Reported measurements

Cu (approximate, 300 K) | measured | thermal conductivity 400 W/(m K)
SiO2 (amorphous, fused silica, opaque fused silica containing small gas bubbles) | measured | thermal conductivity 1.3 W/(m K)
Cu (commercial Cu-ETP grade) | measured | thermal conductivity 385 W/(m K)
Pb0.98In0.02Te (film, n-type, polycrystalline film on polyimide, 300 K) | measured | thermal conductivity 1.4 W/(m K)
AlN (ceramic, Y2O3-doped sintered substrate, grain-boundary second phases) | measured | thermal conductivity 168 W/(m K)
Ca5(PO4)3F (P63/m, apatite, Nd-doped, along c) | measured | thermal conductivity 2 W/(m K)
B2O3 (amorphous, 2 K) | measured | thermal conductivity 0.05 W/(m K)
Fe2SiO4 (fayalite, 293 K) | measured | thermal conductivity 3 W/(m K)
CdTe (approximate, 300 K) | measured | thermal conductivity 7.5 W/(m K)
TaBe12 (polycrystal, 1700 K) | measured | thermal conductivity 39 W/(m K)
Tm (194 K) | measured | thermal conductivity 16 W/(m K)
Cu (1273 K) | measured | thermal conductivity 327 W/(m K)